Values from experiment

Co(ClO4)2(H2O)6 (H4_11 type) by measurement -> unit cell a = 15.55 Å, c = 5.21 Å
K3(BO2)3 by measurement -> unit cell a = 12.79 Å, c = 7.33 Å
CuCN (orthorhombic) by measurement -> unit cell a = 12.79 Å, b = 18.14 Å, c = 7.82 Å
IrP2 (FeAsS type) by measurement -> unit cell a = 5.746 Å, b = 5.791 Å, c = 5.85 Å
CeNb3O9 (orthorhombic A-site-deficient perovskite, high-temperature phase) by measurement -> unit cell a = 3.899 Å, b = 3.917 Å, c = 7.881 Å
Sr(SnCl3)2(H2O)5 by measurement -> unit cell a = 14.945 Å, b = 12.006 Å, c = 9.1 Å
Ca2LaSbO6 (powder, monoclinic double perovskite) by measurement -> unit cell a = 5.685 Å, b = 5.878 Å, c = 8.172 Å
FeTiO3 (R-3, ilmenite, 298 K) by measurement -> unit cell a = 5.088 Å, c = 14.073 Å
Sb2Te3 (R-3m, tellurantimony, tellurobismuthite type) by measurement -> unit cell a = 4.25 Å, c = 30.4 Å
BaNi2Sc8O15 (metastable phase) by measurement -> unit cell a = 12.008 Å, b = 10.74 Å, c = 9.75 Å
LiGaSe2 by measurement -> unit cell a = 6.833 Å
I (orthorhombic) by measurement -> unit cell a = 7.265 Å, b = 4.786 Å, c = 9.791 Å